## BaCu2Si2O7
Experimental results
Néel temperature: 9 K

## NdOFeAs (Fe sublattice, undoped)
Experimental results
Néel temperature: 141 K

## ErCl3(H2O)6
Experimental results
Néel temperature: 0.36 K

## Cr (Im-3m, α, bcc, spin-density wave)
Experimental results
Néel temperature: 312 K

## UIr4Al15 (P42/nmc, NdRh4Al15.4 type, approximate)
Experimental results
Néel temperature: 20 K

## Fe2TeO6
Experimental results
Néel temperature: 201 K

## DyFeO3 (Pnma, orthorhombic perovskite (Pbnm), Dy sublattice ordering, for Dy)
Experimental results
Néel temperature: 4.2 K

## Ce5Rh3 (Pu5Rh3 type, upper of two magnetic transitions)
Experimental results
Néel temperature: 4.2 K

## Fe3F8(H2O)2 (hexagonal bronze-type layers)
Experimental results
Néel temperature: 157 K

## MnS
Experimental results
Néel temperature: 154 K

## MnF2
Experimental results
Néel temperature: 66 K

## BiFeO3 (long-wavelength spin cycloid below TN)
Experimental results
Néel temperature: 640 K

## TmVO3
Experimental results
Néel temperature: 106 K

## FeF2
Experimental results
Néel temperature: 78 K

## UPt3 (tiny-moment order, no specific heat anomaly, not seen by muons in better samples)
Experimental results
Néel temperature: 5 K

## Nd0.4Y0.6MnO3 (Pnma, polycrystal, orthorhombic perovskite)
Experimental results
Néel temperature: 49 K

## Fe2O3 (α (hematite), canted, weak ferromagnet)
Experimental results
Néel temperature: 953 K

## Fe (fcc)
Experimental results
Néel temperature: 44 K

## YbFeO3 (perovskite)
Experimental results
Néel temperature: 632 K

## SrMn0.5Sb0.5O3 (tetragonal distorted perovskite, approximate)
Experimental results
Néel temperature: 10 K

## MnTe2 (Pa-3, pyrite)
Experimental results
Néel temperature: 84 K

## RbMnF3 (Pm-3m, cubic)
Experimental results
Néel temperature: 83 K

## NiCrO4 (Cmcm, orthorhombic)
Experimental results
Néel temperature: 23 K

## Tb0.6Y0.4 (extrapolated to 1 bar from high-pressure data)
Experimental results
Néel temperature: 168 K